Reported measurements

In the laboratory, C (diamond) shows a Young's modulus of 1075 GPa.
In the laboratory, Al2O3 (R-3c, ceramic, corundum, sintered) shows a Young's modulus of 400 GPa.
In the laboratory, Tl (P63/mmc, α-Tl, hcp) shows a Young's modulus of 7.89 GPa.
According to lab measurements, UO2 (polycrystal, fluorite, 298 K) has a Young's modulus of 205 GPa.
According to lab measurements, Si3N4 (amorphous, film, sputtered) has a Young's modulus of 130 GPa.
According to lab measurements, Ge (along [111], 77 K) has a Young's modulus of 158.4 GPa.
In the laboratory, Cu (fcc, maximum over crystal directions) shows a Young's modulus of 191 GPa.
According to lab measurements, Ge (n-type, 16.6 ohm cm, along [111]) has a Young's modulus of 155 GPa.